Experimental results

- SeF6 (under 0.2 MPa): melting point (experimental) -34.6 °C
- CeC2: melting point (experimental) 2300 °C
- CsBi4Te6 (melts without decomposition): melting point (experimental) 545 °C
- AgBr (face centered cubic): melting point (experimental) 432 °C